YBa2Cu3O7 (film, orthorhombic (123), onset, plasma-sprayed coating, oxygen annealed at 950 C) by measurement -> superconducting temperature 90 K
NdRh4B4 (tP18 (CeCo4B4 type)) by measurement -> superconducting temperature 5.3 K
AuZn (Pm-3m, CsCl type) by measurement -> superconducting temperature 0.4 K
Nb3Rh0.98Pd0.02 (Pm-3n, Cr3Si type) by measurement -> superconducting temperature 2.5 K
PbTl0.075 by measurement -> superconducting temperature 7 K
Mo40Ru40P20 (amorphous) by measurement -> superconducting temperature 5.8 K
Na2Mo6S8 (Chevrel (PbMo6S8 type)) by measurement -> superconducting temperature 8.6 K
Hg0.8Tl0.2Ba2Ca3Cu4O10 (ceramic, onset, as-synthesized) by measurement -> superconducting temperature 98 K